composition	unit cell (measured)
K4Na4Al8Si8O32(H2O)10 (powder, amicite)	c = 9.9 Å
CsHgBr3 (Pm-3m, perovskite)	a = 5.77 Å
KMgBO3 (P213, powder)	a = 6.83 Å
NaCN (Fm-3m, NaCl type (B1))	a = 5.83 Å
NiP (NiP type)	a = 6.05 Å, b = 4.88 Å, c = 6.89 Å
UGaNi (P-62m, Fe2P type, 298 K)	c = 4.02 Å
YBa2Cu3O6.5	a = 3.83 Å, b = 3.88 Å, c = 11.74 Å
EuNiO3 (orthorhombic)	a = 5.29 Å, b = 5.47 Å, c = 7.54 Å
Ba8NiZn7Ge38 (Pm-3n, type-I clathrate, 298 K)	a = 10.75 Å
MgS (rock-salt)	a = 5.2 Å
PuNi2 (Fd-3m, Cu2Mg type, Ni-rich)	a = 7.12 Å
NpAsSe (P4/nmm, ZrSiS type)	a = 3.97 Å, c = 8.58 Å
AlPO4 (berlinite (trigonal), 858 K)	a = 5.04 Å, c = 11.06 Å
ErAl2 (Fd-3m, Cu2Mg type)	a = 7.79 Å
Ni (powder, in reaction product mixture)	a = 3.52 Å
Cs0.975K0.025Cl (Fm-3m, NaCl type, 843 K)	a = 7.08 Å